| compound | ordered moment [μB], experimental |
|---|---|
| MnPt3 (Pm-3m, Cu3Au type, atomically ordered, for Pt, 77 K) | 0.17 |
| Mn4N0.80 (ε, corner site Mn I (0,0,0), for Mn, 300 K) | 2.9 |
| YBa2Cu3O6 (tetragonal, Cu(2) site in CuO2 planes, crystal with Néel temperature 415 K, for Cu) | 0.64 |
| HoRu2Ge2 (for Ho) | 6.6 |